Os (hcp, marked uncertain, 298 K) by measurement -> density 22.57 g/cm³
PrH3 (amorphous) by measurement -> density 5.5 g/cm³
PbO (298 K) by measurement -> density 9.14 g/cm³
YTaO4 (M' monoclinic, lightly doped phosphor) by measurement -> density 7.55 g/cm³
UB12 (Fm-3m, D2f, calculated from X-ray lattice constants) by measurement -> density 5.82 g/cm³
SiO2 (β-cristobalite) by measurement -> density 2.19 g/cm³
Tl2Mn(SO4)2(H2O)6 (P21/c, Tutton salt (schönite type), 293 K) by measurement -> density 3.685 g/cm³
(NH4)2Fe(SO4)2(H2O)6 (P21/c, mohrite, calculated from X-ray cell) by measurement -> density 1.859 g/cm³
NaCa2Mn2V3O12 (Ia-3d, garnet) by measurement -> density 3.736 g/cm³
Al3Si2O7(OH)3 (phase pi) by measurement -> density 3.23 g/cm³
CaAl(PO4)(OH)2(H2O) (C2221, foggite) by measurement -> density 2.78 g/cm³
B4NH (amorphous, film, LPCVD film, approximate composition) by measurement -> density 1.74 g/cm³
MgNH4PO4(H2O)6 (struvite, 298 K) by measurement -> density 1.711 g/cm³
Se (grey, 298 K) by measurement -> density 4.8 g/cm³
Ca3Mg3(UO2)2(CO3)6(OH)4(H2O)18 (rabbittite, calculated from X-ray cell) by measurement -> density 2.69 g/cm³
Se (α, monoclinic) by measurement -> density 4.39 g/cm³
CaMgSi2O6 (diopside) by measurement -> density 3.3 g/cm³
CeO2 (theoretical density) by measurement -> density 7.2 g/cm³
TaC (specific gravity relative to water, 298 K) by measurement -> density 14.5 g/cm³
Bi2Te3 (solid at melting point, 858 K) by measurement -> density 7.5 g/cm³
EuO (Fm-3m, halite, calculated from molar volume) by measurement -> density 8.25 g/cm³
AgCl (cerargyrite, 298 K) by measurement -> density 5.55 g/cm³
K3Cr(NCS)6(H2O)4 by measurement -> density 1.71 g/cm³
BeSO4 (tetragonal, 298 K) by measurement -> density 2.443 g/cm³